## Ti (typical value, 298 K)
Experimental results
resistivity: 42 μΩ cm

## Cu (573 K)
Experimental results
resistivity: 3.57 μΩ cm

## Pb (drawn, 291 K)
Experimental results
resistivity: 20.8 μΩ cm

## Sn (wire-table value)
Experimental results
resistivity: 11.5 μΩ cm